Experiment gives PbS (from measured sound speeds, 300 K) a Poisson's ratio of 0.28.

Experiments find that UO2 (fluorite, 298 K) has a Poisson's ratio of 0.31.

Experiments find that ThO2 (Fm-3m, fluorite, from stiffness constants, along [100]) has a Poisson's ratio of 0.22.

Experiment gives NbC a Poisson's ratio of 0.227.

Experiments find that Al (polycrystal, rolled) has a Poisson's ratio of 0.35.

Experiment gives Si3N4 (ceramic, hot-pressed, typical grade) a Poisson's ratio of 0.3.

Experiment gives Al2O3 (R-3c, corundum (ruby), Cr-doped (ruby)) a Poisson's ratio of 0.25.

Experiments find that GeO2 (P42/mnm, rutile, Hill average of single-crystal elastic constants, 293 K) has a Poisson's ratio of 0.256.

Experiment gives MnO (polycrystal, cubic, polycrystal average from single-crystal data, 293 K) a Poisson's ratio of 0.313.

Experiments find that PbCl2 (orthorhombic, isotropic Hill average from single-crystal elastic constants, 298 K) has a Poisson's ratio of 0.342.

Experiment gives La (derived from other measured elastic data) a Poisson's ratio of 0.288.

Experiment gives Tl a Poisson's ratio of 0.406.

Experiments find that SiC (ceramic, density 3120 kg/m3) has a Poisson's ratio of 0.16.

Experiments find that Fe (isotropic aggregate, 293 K) has a Poisson's ratio of 0.293.

Experiment gives Sn (polycrystal) a Poisson's ratio of 0.375.

Experiment gives Al2O3 (ceramic, 99.9% pure, 298 K) a Poisson's ratio of 0.26.

Experiments find that Ca (Fm-3m, fcc) has a Poisson's ratio of 0.31.

Experiments find that V2O3 (R-3c, α-Al2O3 type (trigonal), Hill average, 298 K) has a Poisson's ratio of 0.294.

Experiment gives Rh a Poisson's ratio of 0.258.

Experiment gives CaCO3 (R-3c, calcite) a Poisson's ratio of 0.31.

Experiments find that YLiF4 (Nd-doped) has a Poisson's ratio of 0.33.

Experiments find that BeO (ceramic, α, 99% BeO ceramic, density 2.90 g/cm3) has a Poisson's ratio of 0.26.

Experiment gives MnO (isotropic, derived from measured elastic moduli, 500 K) a Poisson's ratio of 0.307.

Experiments find that BN (hexagonal) has a Poisson's ratio of 0.23.

Experiments find that Ti (polycrystal, hcp) has a Poisson's ratio of 0.321.

Experiment gives TiN (cubic) a Poisson's ratio of 0.27.

Experiments find that InP (F-43m, zincblende, transverse strain along [1-1-2]; derived from measured elastic constants, along [1-11], 300 K) has a Poisson's ratio of 0.236.

Experiments find that BAs (F-43m, zincblende) has a Poisson's ratio of 0.22.

Experiments find that BeO (ceramic, sintered, approximate, 298 K) has a Poisson's ratio of 0.25.

Experiment gives NaI (Fm-3m, rock salt, from stiffness constants, along [100]) a Poisson's ratio of 0.23.

Experiments find that CaCO3 (calcite) has a Poisson's ratio of 0.2821.

Experiment gives Y3Al5O12 (ceramic) a Poisson's ratio of 0.226.